Laboratory data

- CaMg(CO3)2 (R-3, dolomite, assessed for consistency with phase equilibria, 298 K): standard entropy (experimental) 154.89 J/(mol K)
- CsN3 (tetragonal): standard entropy (experimental) 134 J/(mol K)
- CdSeO3: standard entropy (experimental) 142.26 J/(mol K)
- Tl5Se2Cl (298 K): standard entropy (experimental) 433.9 J/(mol K)